compound	density (measured) [g/cm³]
Nd (hexagonal)	7.007
NH4Cl (sal ammoniac, α)	1.53
(NH4)7Ce2(OH)Mo14O48(H2O)18 (triclinic)	2.99
Rb2ZnSn2S6 (monoclinic, X-ray density, 183 K)	3.569
Ag3AsS3 (R3c, proustite, 298 K)	5.59
Fe2O3 (hematite, 298 K)	5.2
Co3O4 (288 to 298 K)	6.07
MgHAsO4(H2O)7 (roesslerite, artificial crystals, specific gravity)	1.943
Be3N2 (α, cubic, theoretical density)	2.7
Ta2C (β, hexagonal, X-ray density)	15.05
LiFePO4 (Pnma, olivine, theoretical density)	3.6
SiO2 (tridymite, listed as specific gravity)	2.26
Zn (coarsely rounded value)	7
Be3Al2Si6O18 (beryl, natural emerald, Gachala, Colombia)	2.7
Cu2SnTe3 (tetragonal, calculated from X-ray cell)	6.27
SiO2 (Fd-3m, high (β) cristobalite, high-temperature polymorph)	2.2
Ag3AuSe2 (I4132, fischesserite, calculated from X-ray cell)	9.05
UV2Al21 (X-ray density)	3.963
C (Fd-3m, diamond, mean of several determinations)	3.52
In (printed as specific gravity)	7.31
LaNi5H6.7	6.3
Tl3AsS3 (R3m, ellisite, synthetic)	7.1
Rb2Mn2(SO4)3 (P213, langbeinite)	3.546
BN (F-43m, cubic (zincblende))	3.5